Values from experiment

Measurements on NH4H2PO4 (298 K) yield a piezoelectric coefficient d14 of 1.7 pC/N.
Measurements on NaBrO3 yield a piezoelectric coefficient d14 of -2.6 pC/N.
By experiment, one obtains for RbH2PO4 a piezoelectric coefficient d14 of 4.5 pC/N.
By experiment, one obtains for ZnSe (F-43m, sphalerite) a piezoelectric coefficient d14 of 1.1 pC/N.
By experiment, one obtains for NaClO3 (opposite sign convention or handedness) a piezoelectric coefficient d14 of 2 pC/N.
Measurements on Ca3Ga2Ge4O14 yield a piezoelectric coefficient d14 of -2.6 pC/N.
By experiment, one obtains for GaPO4 (alpha-quartz type, IEEE 176-1987 signs, right-handed crystal, 773 K) a piezoelectric coefficient d14 of 1.6 pC/N.
Measurements on InP (F-43m, zincblende, converted from measured e14 using c44; Fe-doped, 300 K) yield a piezoelectric coefficient d14 of -1.8 pC/N.